Values from experiment

GeO2 (amorphous) by measurement -> linear thermal expansion coefficient 6.3 10⁻⁶/K
Re (P63/mmc, hcp, 298 to 1773 K) by measurement -> linear thermal expansion coefficient 7 10⁻⁶/K
BeO (ceramic, 298 to 1273 K) by measurement -> linear thermal expansion coefficient 11 10⁻⁶/K
GeO2 (P42/mnm, tetragonal, in the basal plane, 300 K) by measurement -> linear thermal expansion coefficient 7 10⁻⁶/K
Al (Fm-3m, fcc, 99.996% purity, 293 to 373 K) by measurement -> linear thermal expansion coefficient 25 10⁻⁶/K
MgSiO3 (Pbcn, protoenstatite, 293 to 1273 K) by measurement -> linear thermal expansion coefficient 11 10⁻⁶/K
Er2(WO4)3 (orthorhombic, along c, 473 to 1073 K) by measurement -> linear thermal expansion coefficient -6.7 10⁻⁶/K
Pd (mean up to 100 C) by measurement -> linear thermal expansion coefficient 12 10⁻⁶/K
Te (P3121, γ-Se type) by measurement -> linear thermal expansion coefficient 18 10⁻⁶/K
VC (293 K) by measurement -> linear thermal expansion coefficient 5.6 10⁻⁶/K
SiC (CVD material, 273 K) by measurement -> linear thermal expansion coefficient 2.2 10⁻⁶/K
NbC0.82 (cubic, 298 to 1273 K) by measurement -> linear thermal expansion coefficient 6.9 10⁻⁶/K
Si (approximate, silicon substrate) by measurement -> linear thermal expansion coefficient 2.6 10⁻⁶/K
Si (1200 K) by measurement -> linear thermal expansion coefficient 4.5 10⁻⁶/K
Eu2O3 by measurement -> linear thermal expansion coefficient 7 10⁻⁶/K
Fe (α, 1185 K) by measurement -> linear thermal expansion coefficient 17 10⁻⁶/K
Bi2Sr2CaCu2O8 (ceramic, 2212 low-Tc phase, nominal 2:2:1:2 composition, oxygen content not determined, along c, 298 to 850 K) by measurement -> linear thermal expansion coefficient 14 10⁻⁶/K
Cd by measurement -> linear thermal expansion coefficient 30 10⁻⁶/K
Sb (along c, 273 to 473 K) by measurement -> linear thermal expansion coefficient 19 10⁻⁶/K
Al2O3 (polycrystal, α, 5 um grain size) by measurement -> linear thermal expansion coefficient 4.9 10⁻⁶/K
C (graphite, overall, not along one axis, 500 K) by measurement -> linear thermal expansion coefficient 8.9 10⁻⁶/K
HoB4 by measurement -> linear thermal expansion coefficient 7.6 10⁻⁶/K
Sc (polycrystal, α, 298 K) by measurement -> linear thermal expansion coefficient 10 10⁻⁶/K
Y2O3 (polycrystal, cubic, 293 to 473 K) by measurement -> linear thermal expansion coefficient 5.8 10⁻⁶/K
SiC (ceramic, α, sintered) by measurement -> linear thermal expansion coefficient 4.1 10⁻⁶/K
SiC (α, 298 to 673 K) by measurement -> linear thermal expansion coefficient 4.3 10⁻⁶/K
Be (P63/mmc, α, hcp, along c, 293 K) by measurement -> linear thermal expansion coefficient 9 10⁻⁶/K
VN by measurement -> linear thermal expansion coefficient 8.1 10⁻⁶/K
Al2O3 (sapphire, along c) by measurement -> linear thermal expansion coefficient 8.5 10⁻⁶/K
BeO (mean coefficient, 1333 K) by measurement -> linear thermal expansion coefficient 11 10⁻⁶/K
Pr0.6Sr0.4Co0.2Fe0.8O3 (perovskite, 373 to 1023 K) by measurement -> linear thermal expansion coefficient 14 10⁻⁶/K
BaWO4 (I41/a, powder, scheelite, in the basal plane, 623 K) by measurement -> linear thermal expansion coefficient 7 10⁻⁶/K